Experimental results

Fe0.67Mn1.28As by measurement -> Curie temperature 153 K
EuO (approximate) by measurement -> Curie temperature 69 K